Experimental results

Task: give the experimental result for RhI3 (AlCl3 type).
Answer: unit cell a = 6.77 Å, b = 11.72 Å, c = 6.83 Å

Q: What unit cell has been measured for CuU2F10(H2O)8 (orthorhombic)?
A: a = 8.73 Å, b = 7.16 Å, c = 20.78 Å.

Task: give the experimental result for Zn0.77Cd0.23Se0.98Te0.02 (film, epitaxial layer, 298 K).
Answer: unit cell a = 5.74 Å

Task: give the experimental result for V2Ti3O9 (schreyerite).
Answer: unit cell a = 7.06 Å, b = 5.01 Å, c = 18.74 Å

Task: give the experimental result for Fe9MnTi10H13.
Answer: unit cell a = 4.4 Å, b = 4.53 Å, c = 3 Å

Q: What unit cell has been measured for Cs(MoO2)HP2O7?
A: a = 9.67 Å, b = 14.23 Å, c = 6.26 Å.

Q: What unit cell has been measured for TlBr (Pm-3m, CsCl type)?
A: a = 3.97 Å.

Task: give the experimental result for Hf5(In0.5Sb0.5)3 (hexagonal).
Answer: unit cell a = 8.46 Å, c = 5.79 Å

Q: What unit cell has been measured for CoGe2 (CoGe2 type, orthorhombic pseudotetragonal)?
A: a = 5.68 Å, b = 5.68 Å, c = 10.81 Å.

Q: What unit cell has been measured for YBO3 (hexagonal)?
A: a = 3.78 Å, c = 8.81 Å.

Task: give the experimental result for Co2SiO4 (olivine, 297 K).
Answer: unit cell a = 4.78 Å, b = 10.3 Å, c = 6 Å

Task: give the experimental result for Na2Al2Si3O10(H2O)2 (natrolite, 361 K).
Answer: unit cell a = 18.43 Å, b = 18.71 Å